formula & method & unit cell \\
\hline
Rb3PaF8 (Fm-3m, fcc) & experiment & a = 9.6 Å \\
GdMnB4 (YCrB4 type, 298 K) & experiment & c = 3.45 Å \\
FeO(OH) (goethite) & experiment & a = 4.65 Å, b = 10.02 Å, c = 3.04 Å \\
Mn0.88Pd1.12 (P4/mmm, CuAuI type, face-centred tetragonal cell, 298 K) & experiment & a = 4.06 Å, c = 3.61 Å \\
Ag2.58Al21.81O34 (β-Al2O3) & experiment & a = 5.59 Å, c = 22.5 Å \\
Ce0.33NbO3 (orthorhombic perovskite) & experiment & a = 3.89 Å, b = 3.91 Å, c = 7.86 Å \\
V6Si5 (Ti6Ge5 type) & experiment & a = 4.86 Å, b = 7.5 Å, c = 15.97 Å \\
Mo2C (L'3) & experiment & a = 3.01 Å, c = 4.74 Å \\
Li3AlP2 (orthorhombic) & experiment & b = 11.61 Å \\
NH4In(SO4)2(H2O)12 (cubic phase I, 283 K) & experiment & a = 12.43 Å \\
LaGaO3 (perovskite, cubic or pseudocubic cell) & experiment & a = 3.88 Å \\
Ca3.3Li3.7Si8 & experiment & a = 13.52 Å, b = 10.26 Å, c = 4.44 Å \\
Ca10(SiO4)3(SO4)3F1.6Cl0.4 (powder, hexagonal) & experiment & a = 9.51 Å, c = 6.93 Å \\
Fe3O4 (inverse spinel) & experiment & a = 8.39 Å \\
TiCo2Ge (Fm-3m, MnCu2Al type) & experiment & a = 5.82 Å \\
SnMg2 (cubic) & experiment & a = 6.78 Å \\
BiI3 & experiment & a = 7.5 Å \\
GeBi2Te4 (trigonal) & experiment & a = 4.32 Å \\
Pb2SiS4 (monoclinic) & experiment & b = 6.63 Å \\
TmIrSn (P-62m, Fe2P type) & experiment & a = 7.46 Å, c = 3.77 Å \\
Cu3As (R-3c, β-domeykite) & experiment & a = 7.11 Å, c = 7.26 Å \\
Gd (P63/mmc, hcp, along c) & experiment & c = 5.78 Å \\
NH4IO3 (I, cubic, 393 K) & experiment & a = 4.56 Å \\
ScN (Fm-3m, NaCl type, 298 K) & experiment & a = 4.5 Å \\